composition	stacking-fault energy (experimental) [J/m²]
Al0.992Mg0.008 (intrinsic fault, 443 K)	0.11
Al (fcc)	0.14
Ni (fcc, intrinsic, {111} plane)	0.12
Ag (fcc, approximate)	0.016